Values from experiment

Ag (infinite dilution, for Zn) | experimental | diffusion prefactor D0 0.54 cm²/s
Fe (polycrystal, α and δ, for Be, 1073 to 1773 K) | experimental | diffusion prefactor D0 5.3 cm²/s